Measured properties

Experiments find that KNbO3 (trap-limited, photoexcited holes, unreduced, 1000 at. ppm Fe-doped, 298 K) has a hole mobility of 0.006 cm²/(V s). Experiment gives Fe2O3 (α (hematite), 1400 K) a hole mobility of 0.2 cm²/(V s). Experiment gives GaAs (film, 2.1e+14 carriers per cm³, p-type, undoped epitaxial layer, 77 K) a hole mobility of 6920 cm²/(V s). Experiment gives La0.75Sr0.11Ca0.14MnO3 (film, paramagnetic insulating state, small-polaron hopping; carrier sign inferred from divalent doping, drift, 400 K) a hole mobility of 0.092 cm²/(V s).